CuSnCrS₄ has a wider band gap (0.9 eV) than chromium disilicide (CrSi₂) (0.35 eV).